Experiments find that TiC (cubic face-centered) has a microindentation hardness of 31 GPa.